Experimental results

Experiment gives Mg (given as specific gravity) a density of 1.738 g/cm³.